Experimental results

composition, source, zone-centre LO phonon [cm⁻¹]
"RbCl (Fm-3m, NaCl structure, 300 K)", measured, 176
GaSb (300 K), measured, 240
CsI, measured, 85
"CuCl (zincblende, 40 K)", measured, 210
"CdS0.015Se0.985 (E1, lower of two modes, in the basal plane)", measured, 213.2
"InP (semi-insulating, Fe-doped, 298 K)", measured, 344.5
GaAs (298 K), measured, 295
ZnS0.06Se0.94 (S-like (ZnS-like) mode of two-mode mixed crystal), measured, 306
"MgO (Fm-3m, NaCl type)", measured, 718
"InN (P63mc, film, wurtzite, A1)", measured, 580
"AlN (P63mc, wurtzite, A1, low temperature)", measured, 894
InP, measured, 345.06
"Ga0.525In0.475P (film, InP-like mode, partially ordered alloy, 298 K)", measured, 363.8
"CoO (rock-salt, 298 K)", measured, 552
"GaN (P63mc, film, wurtzite, A1)", measured, 739
"Mn0.3Cd0.7Te (F-43m, zincblende, LO1, CdTe-like mode of two-mode alloy, 77 K)", measured, 165
Al0.48In0.52As (AlAs-like mode), measured, 369
"GaN (film, cubic (c-GaN), 0.6 um film on GaAs(001), 298 K)", measured, 738
Si, measured, 526
"AlN (P63mc, wurtzite, E1, whisker)", measured, 910
"CdS0.017Te0.983 (film, CdS-like LO mode of alloy)", measured, 254
"C (Fd-3m, diamond)", measured, 1335
"CdS (F-43m, zincblende, 77 K)", measured, 302.2
"CsI (Pm-3m, CsCl structure, 298 K)", measured, 87
BP (zincblende), measured, 829
"AlN (P63mc, wurtzite, E1, 300 K)", measured, 912.3
"ZnO (P63mc, film, wurtzite, E1, broad peak, film doped with under 1% Cu)", measured, 580
LiH (natural Li), measured, 1120
"BeO (P63mc, bromellite, A1, along c)", measured, 1085
AlN, measured, 916
"GaAs (approximate, superlattice substrate)", measured, 292
"CaF2 (Fm-3m, fluorite)", measured, 473